Reported measurements

- Sr (at 4000 nm, smooth surface, 298 K): reflectance (measured) 90 %